composition, source, monoclinic angle β [°]
Ca4(Si2O7)F1.5(OH)0.5 (cuspidine), measured, 70.7
"(La0.19Sm0.21Dy0.21Er0.20Gd0.19)2O3 (powder, B-type monoclinic, annealed at 1100 C, coexisting with C-type)", measured, 100.66